Values from experiment

According to lab measurements, Ce (Fm-3m, fcc (A1)) has a heat capacity of 28.8 J/(mol K). According to lab measurements, U4O9 (298 K) has a heat capacity of 293.3 J/(mol K). In the laboratory, Li (bcc, 293 K) shows a heat capacity of 24.86 J/(mol K). In the laboratory, C (Fd-3m, diamond, CVD-grown, 298 K) shows a heat capacity of 6.1 J/(mol K). In the laboratory, Au (mean over 0-100 C, 273 to 373 K) shows a heat capacity of 24.74 J/(mol K). In the laboratory, B (298 K) shows a heat capacity of 11.78 J/(mol K). In the laboratory, PbS (synthetic sample, 281.7 K) shows a heat capacity of 49.66 J/(mol K). In the laboratory, Li2O (298 K) shows a heat capacity of 54.1 J/(mol K). In the laboratory, CaCO3 shows a heat capacity of 86 J/(mol K). In the laboratory, Tb (hcp, 293 K) shows a heat capacity of 27 J/(mol K). According to lab measurements, KCl (Fm-3m, sylvite, 298 K) has a heat capacity of 51.3 J/(mol K). According to lab measurements, CaCl2 (mean over 0-100 C, 273 to 373 K) has a heat capacity of 76.5 J/(mol K). According to lab measurements, Na2TiO3 (300 K) has a heat capacity of 131.2 J/(mol K). In the laboratory, Er (293 K) shows a heat capacity of 28.1 J/(mol K). According to lab measurements, Mg5Al2Si3O10(OH)8 (clinochlorite, 298 K) has a heat capacity of 517.4 J/(mol K). In the laboratory, K (Im-3m, bcc, 298 K) shows a heat capacity of 29 J/(mol K). In the laboratory, Zn (mean over 0-100 C, 273 to 373 K) shows a heat capacity of 26 J/(mol K). According to lab measurements, Te (from polynomial fit against temperature, 298 K) has a heat capacity of 25.734 J/(mol K). In the laboratory, FeAl2O4 (300 K) shows a heat capacity of 128 J/(mol K). In the laboratory, Th shows a heat capacity of 27.8 J/(mol K). According to lab measurements, CrO3 (Ama2, orthorhombic, 298 K) has a heat capacity of 69.3 J/(mol K). In the laboratory, PbSe (Fm-3m, NaCl type, 300 K) shows a heat capacity of 50.3 J/(mol K). In the laboratory, Ce shows a heat capacity of 25.2 J/(mol K). According to lab measurements, SiO2 (quartz, mean over 0-100 C, 273 to 373 K) has a heat capacity of 47.1 J/(mol K).